Reported measurements

[measured] NiBe (Pm-3m, B2): density = 6.2 g/cm³
[measured] Mo (Im-3m, bcc, experimental, 293 K): density = 10 g/cm³